Values from experiment

By experiment, one obtains for Pr (α, fit over 78-480 K) a Curie-Weiss temperature of -21 K.

By experiment, one obtains for NdOs4As12 (Im-3, filled skutterudite) a Curie-Weiss temperature of -15 K.

Measurements on EuCd2Sb2 (P-3m1, CaAl2Si2 type) yield a Curie-Weiss temperature of 3 K.

Measurements on (Rh0.1Pd0.9)0.99Fe0.01 (Fm-3m, fcc, modified Curie-Weiss fit, moment scaled with matrix susceptibility) yield a Curie-Weiss temperature of 33 K.

By experiment, one obtains for Tm (fit over 60-300 K) a Curie-Weiss temperature of 20 K.

By experiment, one obtains for NdMn6Ge6 a Curie-Weiss temperature of 418 K.

Measurements on Nd2Co12P7 (P-6, polycrystal, Zr2Fe12P7 type, Nd sublattice, two-sublattice Curie-Weiss fit above 180 K, for Nd) yield a Curie-Weiss temperature of -25 K.

Measurements on DyMnSi (P4/nmm, PbFCl type) yield a Curie-Weiss temperature of 30 K.